Values from experiment

## FeSO4(H2O)7 (at 589 nm, monoclinic, least principal value, 298 K)
Experimental results
refractive index: 1.471

## MgO (at 3.23052e+06 nm, at 92.8 GHz)
Experimental results
refractive index: 3.132

## Na0.702Ca0.298Al1.298Si2.702O8 (at 589 nm, plagioclase (oligoclase), low-temperature, middle principal value)
Experimental results
refractive index: 1.5479

## CaF2 (film, at 600 nm)
Experimental results
refractive index: 1.4

## NaCa2Mg5Si7AlO22F2 (at 589 nm, least principal value)
Experimental results
refractive index: 1.605

## AsSe (amorphous, film, at 1240 nm, as evaporated)
Experimental results
refractive index: 2.632

## CaMgSi2O6 (diopside, yellow light, middle principal value)
Experimental results
refractive index: 1.6798

## Ca4(ClO4)2(OH)6(H2O)12 (at 589 nm, greatest principal value)
Experimental results
refractive index: 1.503

## Ge40S60 (amorphous, at 5000 nm)
Experimental results
refractive index: 2.3

## Os (at 633 nm)
Experimental results
refractive index: 3.88

## GaAs (F-43m, at 10600 nm, zincblende)
Experimental results
refractive index: 3.3

## Li3PO4 (Pnma, at 589 nm, orthorhombic (S1_2), greatest principal value)
Experimental results
refractive index: 1.567

## Mg3Si4O10(OH)2 (at 589 nm, talc, middle principal value)
Experimental results
refractive index: 1.592

## RbI (at 488 nm)
Experimental results
refractive index: 1.67

## As40Se60 (amorphous, at 1500 nm)
Experimental results
refractive index: 2.81

## NH4H2PO4 (at 630 nm, ADP, in the basal plane)
Experimental results
refractive index: 1.52